| composition | bond length [Å], experimental |
|---|---|
| Ba2CoF6 (shorter bonds of elongated octahedron, for Co-F) | 2.05 |
| Ca4(Si2O6)(CO3)(OH)2 (fukalite, MDO1 polytype, average over Ca coordination polyhedra, for Ca-O) | 2.433 |
| Ca0.9Li0.13Ge1.97 (P63mc, stacking variant of CaSi2 type, for Ca-Ge) | 2.99 |
| Cr0.7Mn0.3I2 (C2/m, β, monoclinic CrI2 type, shorter distance in distorted octahedron, mixed metal site, for (Cr,Mn)-I) | 2.787 |
| Mg(HSO4)2(H2SO4)2 (mean S-OH (protonated O) in H2SO4 groups, for S-O) | 1.523 |
| BaLiBO3 (average over the Ba coordination shell, for Ba-O) | 2.833 |
| Fe3(PO3OH)4(H2O)4 (P21/c, non-hydroxyl oxygen, for P-O) | 1.52 |
| Ca (Fm-3m, fcc, for Ca-Ca, 298 K) | 3.95 |